Laboratory data

## La3InS6 (La3InS6 type)
Measured results
unit cell: a = 16.91 Å